Values from experiment

BaTiO3 (film, polycrystalline MOD film, 0.2 um grain size, 298 K) by measurement -> spontaneous polarisation 3.1 μC/cm²
Fe3O4 (magnetite, approximate, bulk sample, low temperature, charge-ordered state) by measurement -> spontaneous polarisation 0.5 μC/cm²
Bi0.5Na0.5TiO3 (remanent polarisation) by measurement -> spontaneous polarisation 38 μC/cm²